Values from experiment

- ErAl1.77Ni0.23: saturation moment per atom (measured) 2.45 μB
- MnBi (P63/mmc, NiAs type): saturation moment per atom (measured) 1.9 μB
- Co2CrGa (spontaneous moment from magnetization): saturation moment per atom (measured) 0.752 μB
- BaFe12O19 (hexagonal ferrite): saturation moment per atom (measured) 0.625 μB
- NdNi1.20Al0.80 (P-62m, Fe2P type): saturation moment per atom (measured) 0.547 μB
- Cu2MnAl (Fm-3m, L2_1 (Heusler), approximate, per Mn atom, fully ordered, extrapolated to 0 K): saturation moment per atom (measured) 1 μB
- LaKMnMoO6 (P222, polycrystal, orthorhombic double perovskite, spontaneous magnetization, 10 K): saturation moment per atom (measured) 0.325 μB
- Fe0.71Co0.29 (Fe:Co 7:3 by mass): saturation moment per atom (measured) 2.5 μB
- Ni (fcc): saturation moment per atom (measured) 0.6 μB
- MnSb (0 K): saturation moment per atom (measured) 1.76 μB
- Pr0.65Sr0.3Ca0.05MnO3 (Pnma, polycrystal, orthorhombic perovskite, in fields up to 4 T, 4 K): saturation moment per atom (measured) 0.756 μB
- Fe: saturation moment per atom (measured) 2.219 μB
- Ce2Fe17C2.5 (R-3m, Th2Zn17 type, C content approximate, 4.2 K): saturation moment per atom (measured) 1.57 μB
- YCu3Mn4O12 (Im-3, distorted perovskite, NaMn7O12 type, 4.2 K): saturation moment per atom (measured) 0.47 μB
- MnB2 (P6/mmm, AlB2 type): saturation moment per atom (measured) 0.0833 μB
- Co2MnGe (Fm-3m, film, L2_1 Heusler, 5 K): saturation moment per atom (measured) 1.25 μB